Values from experiment

| compound | Curie temperature [°C], experimental |
|---|---|
| SrFe12O19 (ceramic) | 450 |
| Fe7S8 (pyrrhotite, approximate, varies slightly with composition) | 325 |